Experimental results

Na2Y8Si6O24(OH)2 (apatite, hydrothermally synthesized) was studied experimentally, and its unit cell equals a = 9.34 Å, c = 6.78 Å. Fe0.6Tc0.4 (P42/mnm, sigma) was studied experimentally, and its unit cell equals a = 9.01 Å, c = 4.71 Å.